Measured properties

Researchers measured MnO and found that its zone-centre LO phonon is 552 cm⁻¹. Researchers measured CdS0.54Se0.46 (A1, upper of two modes, along c) and found that its zone-centre LO phonon is 294 cm⁻¹.